Values from experiment

In the laboratory, Ba7.96Ga15.9Sn30.1 (I-43m, 4.3e+19 carriers per cm³, type-VIII clathrate, n-type, 300 K) shows a unit cell of a = 11.596 Å.
According to lab measurements, H2 (hexagonal, solid parahydrogen, 2 K) has a unit cell of c = 6.13 Å.